compound, source, unit cell
Zn (hexagonal), lab-measured, a = 2.66 Å
Co2FeSi (298 K), lab-measured, a = 5.64 Å
Sr2SnSe3F2 (orthorhombic), lab-measured, "a = 6.108 Å, b = 19.453 Å, c = 6.105 Å"
"TmAlO3 (orthorhombic, metastable phase)", lab-measured, "a = 5.144 Å, b = 5.328 Å, c = 7.334 Å"
Be4Si2O7(OH)2 (bertrandite), lab-measured, "a = 15.31 Å, b = 8.73 Å, c = 4.58 Å"
"La2(Li0.5Ni0.5)O4 (I4/mmm, K2NiF4 type)", lab-measured, "a = 3.75 Å, c = 12.89 Å"
"BaPuO3 (perovskite, cubic or pseudocubic cell)", lab-measured, a = 4.39 Å
"Nb0.62Pt0.38 (P42/mnm, D8_b)", lab-measured, "a = 9.91 Å, c = 5.13 Å"
"KCN (orthorhombic, low-temperature phase, below -104.9 C)", lab-measured, "a = 4.24 Å, b = 5.14 Å, c = 6.16 Å"
"U (β, 973 K)", lab-measured, "a = 10.754 Å, c = 5.653 Å"
"CuZr2 (I4/mmm, C11b)", lab-measured, "a = 3.22 Å, c = 11.183 Å"
"AgTaO3 (orthorhombic perovskite, pseudo-monoclinic perovskite subcell, a = b, not the orthorhombic cell, 293 K)", lab-measured, a = 3.931 Å
"CuGaSnSe4 (F-43m, film, sphalerite, cubic sphalerite subcell, spray pyrolysis)", lab-measured, a = 5.62 Å
OsSi2 (β-FeSi2 type), lab-measured, "a = 10.15 Å, b = 8.117 Å, c = 8.223 Å"
"CoSb3 (Im-3, skutterudite, 298 K)", lab-measured, a = 9.035 Å
TiSi2, lab-measured, "a = 8.252 Å, b = 4.782 Å"